Experiment gives CoCl2 (zero surface coverage, for o-xylene, 323 to 353 K) a heat of adsorption of 12.6 kcal/mol.